compound, source, unit cell
CeB6 (cubic hexaboride), experimental, a = 4.141 Å
"BeNi (Pm-3m, CsCl type)", experimental, a = 2.6 Å
CuInS2 (tetragonal), experimental, "a = 5.51 Å, c = 11.05 Å"
"NiAsS (P213, gersdorffite)", experimental, a = 5.688 Å
"Ba(Sr0.5W0.5)O3 (perovskite, (NH4)3FeF6 type)", experimental, a = 8.5 Å
"Na5Fe3F14 (α, monoclinic, 298 K)", experimental, b = 7.46 Å
"HoBa2Cu3O6.10 (P4/mmm, tetragonal, 10 K)", experimental, "a = 3.855 Å, c = 11.792 Å"
"ZnSnSb2 (I-42d, chalcopyrite, 298 K)", experimental, "a = 6.273 Å, c = 12.546 Å"
Na3B5O8(OH)2(H2O), experimental, "a = 8.804 Å, b = 18.371 Å, c = 10.924 Å"
"Ga2O3 (Fd-3m, γ, defect spinel)", experimental, a = 8.23 Å
Li7SiPS8 (tetragonal), experimental, "a = 8.673 Å, c = 12.541 Å"
"AlB12 (α, 300 K)", experimental, "a = 10.158 Å, c = 14.27 Å"
PuS, experimental, a = 5.536 Å
"PbFCl (P4/nmm, matlockite)", experimental, "a = 4.1 Å, c = 7.22 Å"
"RhP2 (arsenopyrite, 298 K)", experimental, b = 5.795 Å
Gd4S3(Si2O7), experimental, "a = 11.775 Å, c = 13.783 Å"